Experimental results

- LiGaO2 (natural (wurtzite-derived), average of four bonds, experimental crystal structure, for Li-O): bond length (lab-measured) 1.976 Å
- K2Mo8O16 (Mo(2)-O(7), distorted clusters, for Mo-O): bond length (lab-measured) 2.037 Å
- Pb2Sr2PrCu3O8 (Cmmm, powder, for Pr-O): bond length (lab-measured) 2.4909 Å
- Mg2SiO4 (Fd-3m, γ-spinel, mean, tetrahedral Si, for Si-O): bond length (lab-measured) 1.655 Å
- NaMnAs (P4/nmm, Cu2Sb type, for Na-As): bond length (lab-measured) 3.02 Å
- Cs2Mo6Cl8Br6 (bridging Cl, for Mo-Cl): bond length (lab-measured) 2.48 Å
- Zr (for Zr-Zr): bond length (lab-measured) 3.18 Å
- Tm2O3 (for Tm-O): bond length (lab-measured) 2.25 Å
- AlAs (for Al-As, 300 K): bond length (lab-measured) 2.44 Å
- Na2MnCl4 (Pbam, Sr2PbO4 type, shortest of the Mn-Cl distances, for Mn-Cl): bond length (lab-measured) 2.463 Å
- Hf3Ni2Si3 (Cmcm, orthorhombic, for Hf-Ni): bond length (lab-measured) 2.86 Å
- Ce2Ni7 (hP36, for Ce-Ce): bond length (lab-measured) 3.23 Å
- K2MnCl4(H2O)2 (I4/mmm, tetragonal, corrected for thermal motion, for Mn-Cl): bond length (lab-measured) 2.542 Å
- Pa (I4/mmm, body-centred tetragonal, for Pa-Pa, 291 K): bond length (lab-measured) 3.214 Å
- Hg2(NO2)2 (P21/c, for Hg-O): bond length (lab-measured) 2.244 Å
- NaCl (Fm-3m, NaCl type, derived from lattice parameter, for Na-Cl): bond length (lab-measured) 2.81 Å